Values from experiment

According to lab measurements, Y2O3 (273 to 500 K) has a linear thermal expansion coefficient of 6.9 10⁻⁶/K.
In the laboratory, SiO2 (quartz, at 273 or 293 K, in the basal plane) shows a linear thermal expansion coefficient of 14 10⁻⁶/K.
According to lab measurements, Eu (273 to 373 K) has a linear thermal expansion coefficient of 26 10⁻⁶/K.
According to lab measurements, Mg (P63/mmc, hcp, 473 K) has a linear thermal expansion coefficient of 28.8 10⁻⁶/K.